Reported measurements

- Np (99 wt% purity, possible slight surface oxidation, 295 K): resistivity (lab-measured) 122 μΩ cm
- Zn (electrical conductivity, 273 K): resistivity (lab-measured) 5.5 μΩ cm
- ZrC0.80 (298 K): resistivity (lab-measured) 131 μΩ cm
- Mg2Pb (conductivity of solid at melting point, 823 K): resistivity (lab-measured) 283 μΩ cm
- TaSi2 (film, polycrystalline PECVD film, annealed): resistivity (lab-measured) 50 μΩ cm
- Ga (orthorhombic, 295 K): resistivity (lab-measured) 15 μΩ cm
- Sb (293 K): resistivity (lab-measured) 39 μΩ cm
- K (conductivity, 198 K): resistivity (lab-measured) 4 μΩ cm